Reported measurements

In the laboratory, K4Zr3Te17 (153 K) shows a unit cell of a = 10.146 Å, c = 11.669 Å.